Experimental results

compound, source, cohesive energy [kJ/mol]
"Sr (standard enthalpy of atomisation from the element's standard state, not 0 K energy)", experimental, 160.5
"Cu (atomisation enthalpy at 298 K, 298 K)", experimental, 337.4
Co (sublimation enthalpy), experimental, 423
Pu (standard enthalpy of atomization), experimental, 364.4
"Li (atomisation enthalpy at 298 K, 298.15 K)", experimental, 159.37
Ti (standard enthalpy of atomisation), experimental, 473
"Mn (enthalpy of atomisation at 298 K, 298 K)", experimental, 283
Sb (enthalpy of atomization), experimental, 262
Ag (atomisation enthalpy), experimental, 285
Mg (sublimation enthalpy), experimental, 147.7
SnO, experimental, 833
Zn (atomisation enthalpy), experimental, 131
Rb (standard sublimation enthalpy to atoms), experimental, 81
"K (sublimation enthalpy to monatomic gas at 298 K, 298 K)", experimental, 88.9
Si (standard enthalpy of atomisation), experimental, 438
SiC, experimental, 1190
"Te (atomisation enthalpy at 25 C, 298 K)", experimental, 196.6
"Mg (enthalpy of atomisation at 298 K, from standard state, 298 K)", experimental, 146.4
Zr (sublimation enthalpy), experimental, 593
"As (atomization enthalpy at 298 K, 298 K)", experimental, 303
Be (molar heat of atomization), experimental, 324
"Sn (atomization enthalpy at 298 K, 298 K)", experimental, 302.1
"V (Im-3m, bcc, enthalpy of atomisation)", experimental, 514.2
"Zn (P63/mmc, hcp)", experimental, 130.21
"Ir (ccp, enthalpy of atomisation at 298 K, 298 K)", experimental, 665
"Al (standard enthalpy of atomization at 298 K, 298 K)", experimental, 314
"Ga (atomisation enthalpy at 298.15 K, 298.15 K)", experimental, 286
Te (standard atomisation enthalpy), experimental, 197
"Ag (standard enthalpy of atomization at 298 K, 298 K)", experimental, 286.2
"Ga (enthalpy of atomization at 298 K, 298 K)", experimental, 277
"Na (bcc, atomization enthalpy at 298 K, 298 K)", experimental, 107.3
Si (standard enthalpy of atomization), experimental, 456